Values from experiment

Task: give the experimental result for V2O3 (O 1s, average of database entries, for O).
Answer: core-level binding energy 530.4 eV

Q: What core-level binding energy has been measured for Sr (3p3/2, for Sr)?
A: 269 eV.

Q: What core-level binding energy has been measured for Tm (4p3/2, for Tm)?
A: 337 eV.

Q: What core-level binding energy has been measured for C (powder, graphite, 1s, C-C component, approximate, for C)?
A: 284.3 eV.

Q: What core-level binding energy has been measured for WC (4f7/2, for W)?
A: 32.5 eV.

Q: What core-level binding energy has been measured for Tl (5p1/2, for Tl)?
A: 100 eV.

Task: give the experimental result for ZnO (O 1s, lattice oxygen, approximate value, for O).
Answer: core-level binding energy 529 eV

Task: give the experimental result for K2Ni(CN)4 (3p, for Ni).
Answer: core-level binding energy 68 eV

Q: What core-level binding energy has been measured for ZnO ((10-10) face, Zn 3p main doublet, quantum dots attached to surface, for Zn)?
A: 88.3 eV.

Q: What core-level binding energy has been measured for Ga2O3 (C2/m, film, β, 1s, after 300 s Ar+ etching, O-deficient surface, for O)?
A: 531.1 eV.

Q: What core-level binding energy has been measured for Te (3d5/2, from valence band top, for Te)?
A: 573 eV.

Task: give the experimental result for Mo (4s1/2, for Mo).
Answer: core-level binding energy 62 eV

Task: give the experimental result for NiGa2O4 (O 1s, for O).
Answer: core-level binding energy 531.2 eV

Q: What core-level binding energy has been measured for Fe2O3 (α, 2p1/2 main peak, rust layer on marble, C 1s at 285.0 eV, for Fe)?
A: 724.1 eV.

Q: What core-level binding energy has been measured for ZnI2 (3d5/2, for I)?
A: 619.8 eV.

Q: What core-level binding energy has been measured for Pb (5d5/2, for Pb)?
A: 18 eV.